Values from experiment

Cu0.1Mg1.9GeO4 (forsterite type) by measurement -> unit cell a = 4.91 Å, b = 10.29 Å, c = 6.02 Å
Mn3N2 (face-centered tetragonal rock salt-type) by measurement -> unit cell c = 12.13 Å
Cu7.4SiS5.4Br0.6 (cubic) by measurement -> unit cell a = 9.876 Å
La0.5Ca0.3MnO3 (orthorhombic perovskite, 298 K) by measurement -> unit cell a = 5.435 Å, b = 5.446 Å, c = 7.654 Å
Ti2S3 (8-layer pseudohexagonal, pseudohexagonal cell, true cell monoclinic) by measurement -> unit cell a = 5.936 Å, c = 22.866 Å
Ca1.5PMo12O40(H2O)29 (Fd-3m, cubic, structure type B) by measurement -> unit cell a = 23.11 Å
ZrSi (orthorhombic) by measurement -> unit cell b = 3.785 Å
GaSb (F-43m, zincblende, 298 K) by measurement -> unit cell a = 6.1 Å
CaMn(SiO3)2 (bustamite, 298 K) by measurement -> unit cell a = 7.736 Å, b = 7.157 Å, c = 13.824 Å
Mo2C (hexagonal close-packed) by measurement -> unit cell a = 3.004 Å, c = 4.722 Å
B5H9 (I4mm, tetragonal) by measurement -> unit cell a = 7.16 Å, c = 5.38 Å
EuBa2Cu3O7 (average of several reports) by measurement -> unit cell a = 3.87 Å, b = 3.88 Å, c = 11.75 Å
Ca2Al2O5 (brownmillerite) by measurement -> unit cell a = 5.228 Å, b = 14.469 Å, c = 5.4 Å
Se (A8) by measurement -> unit cell a = 4.34 Å, c = 4.94 Å
PrIr4B4 (P42/n, NdCo4B4 type) by measurement -> unit cell a = 7.629 Å, c = 3.974 Å
Mn9Si2 (μ) by measurement -> unit cell a = 16.992 Å, b = 28.634 Å, c = 4.656 Å
C0.7N0.3Sr2CuO5.55 (powder, M-1201 type, tetragonal, nominal starting composition, high-pressure synthesis) by measurement -> unit cell a = 3.898 Å, c = 7.473 Å
BaMnF5 (BaGaF5 type) by measurement -> unit cell a = 14.115 Å, b = 5.811 Å, c = 4.881 Å
Na2SO3 (P-3) by measurement -> unit cell a = 5.459 Å, c = 6.179 Å
Ru (P63/mmc, hcp) by measurement -> unit cell a = 2.699 Å, c = 4.274 Å
LiMnBO3 (monoclinic) by measurement -> unit cell a = 5.19 Å, b = 8.95 Å, c = 10.37 Å
AgGaS2 (I-42d, powder, chalcopyrite, 667 K) by measurement -> unit cell a = 5.779 Å, c = 10.258 Å
NbB2 (P6/mmm, hexagonal) by measurement -> unit cell a = 3.09 Å, c = 3.3 Å
Fe1.32Mo6S8 by measurement -> unit cell a = 9.56 Å, c = 10.27 Å